## VTa3S6
Measured results
Curie temperature: 35 K

## CdCr2Se4 (film, spinel, RF-sputtered film, heat treated in Se)
Measured results
Curie temperature: 120 K

## Co0.1Mn0.9Fe2O4 (spinel, nominal composition)
Measured results
Curie temperature: 575 K

## Ni0.8046Cu0.1954
Measured results
Curie temperature: 415 K

## UCoGe
Measured results
Curie temperature: 3 K

## MnGe (P213, B20, helimagnetic ordering)
Measured results
Curie temperature: 170 K

## Fe3GeTe2 (thin flake device, unstrained)
Measured results
Curie temperature: 180 K

## Co2TiAl (Fm-3m, L2_1)
Measured results
Curie temperature: 138 K

## Bi2FeMnO6 (film, epitaxial film, possibly strain-affected)
Measured results
Curie temperature: 440 K

## BiMnO3 (perovskite, approximate)
Measured results
Curie temperature: 100 K

## Rh2MnSn (Fm-3m, L2_1 Heusler)
Measured results
Curie temperature: 420 K

## Tb (P63/mmc, hcp, ferromagnetic to helimagnetic)
Measured results
Curie temperature: 215 K

## GdCo12B6
Measured results
Curie temperature: 162 K

## FeGe (P213, film, B20, helimagnetic ordering, strained 200 nm film on MgO(001), high-Tc growth series)
Measured results
Curie temperature: 310 K

## MnCo2O4 (spinel, approximate)
Measured results
Curie temperature: 170 K

## Cu0.8Mn0.2Fe2O4
Measured results
Curie temperature: 635 K

## La0.7Sr0.3Mn0.96Fe0.04O3 (polycrystal, nanocrystalline grains)
Measured results
Curie temperature: 323.84 K

## Mn2SnO4 (spinel, mean Mn valence 2.12)
Measured results
Curie temperature: 58 K

## La1.2Sr1.8Mn2O7 (bilayer manganite)
Measured results
Curie temperature: 121 K

## Gd (paramagnetic above)
Measured results
Curie temperature: 293 K

## La0.75Sr0.25MnO3 (approximate)
Measured results
Curie temperature: 340 K

## Pr0.6Ca0.1Sr0.3MnO3
Measured results
Curie temperature: 270 K

## Ba4Zn2Fe36O60 (U-type hexaferrite)
Measured results
Curie temperature: 673 K

## Sr4Ru3O10
Measured results
Curie temperature: 105 K